Reported measurements

As measured, Fe(SO4)(OH)(H2O)3 (amarantite) is found to have a density of 2.2 g/cm³.

As measured, ThO2 (Fm-3m, fluorite, approximate theoretical density) is found to have a density of 10 g/cm³.

NiB was studied experimentally, and its density equals 7.1 g/cm³.

NbC (cubic face-centered) was studied experimentally, and its density equals 7.8 g/cm³.

As measured, MgO (298 K) is found to have a density of 3.6 g/cm³.

Ca12Ba(SiO4)4(SO4)2O3 (dargaite, calculated from X-ray cell) was studied experimentally, and its density equals 3.2 g/cm³.

As measured, BiB3O6 is found to have a density of 4.9 g/cm³.

As measured, MnO (given as specific gravity) is found to have a density of 5.4 g/cm³.

As measured, CaAl2(CO3)2(OH)4(H2O)3 (P-1, alumohydrocalcite, measured specific gravity) is found to have a density of 2.2 g/cm³.

As measured, Mg3Al2Si3O12 (Ia-3d, pyrope, garnet) is found to have a density of 3.5 g/cm³.

Al2(PO4)(OH)3 (C2/m, augelite, calculated from measured cell) was studied experimentally, and its density equals 2.7 g/cm³.

ZrO2 (baddeleyite, monoclinic) was studied experimentally, and its density equals 5.7 g/cm³.

As measured, K5Ca2Al9Si23O64(H2O)24 (merlinoite, natural sample with minor Ba and Na) is found to have a density of 2.1 g/cm³.

Nd6MnGe2S14 (hexagonal, X-ray density) was studied experimentally, and its density equals 4.9 g/cm³.

Mo (Im-3m, bcc) was studied experimentally, and its density equals 10 g/cm³.

CoCO3 (cobaltocalcite) was studied experimentally, and its density equals 4.1 g/cm³.

As measured, UO2 (X-ray density) is found to have a density of 11 g/cm³.

As measured, TlDySe2 (R-3m, α-NaFeO2 type) is found to have a density of 7.4 g/cm³.

Mg2Si was studied experimentally, and its density equals 1.9 g/cm³.

As measured, (CaO)3(Al2O3)(CaCl2)(H2O)10 (β) is found to have a density of 2.1 g/cm³.

As measured, (UO2(OH)2)8(Pb(OH)2)2(H2O)4 (fourmarierite) is found to have a density of 6 g/cm³.

La0.8Ca0.2MnO3 (powder, orthorhombic perovskite) was studied experimentally, and its density equals 6.3 g/cm³.

Mn3(BO3)2 (jimboite, calculated from cell) was studied experimentally, and its density equals 4.1 g/cm³.

As measured, (NH4)2B4O7(H2O)4 (monoclinic, given as specific gravity) is found to have a density of 1.6 g/cm³.